Reported measurements

Experiments find that Ag0.505Mg0.495 (β, 78 K) has a resistivity of 1.1 μΩ cm.
Experiment gives Al (high purity, 293 K) a resistivity of 2.6 μΩ cm.
Experiments find that TaS2 (2H, along c, 300 K) has a resistivity of 4800 μΩ cm.
Experiment gives Tb (hcp, 298 K) a resistivity of 115 μΩ cm.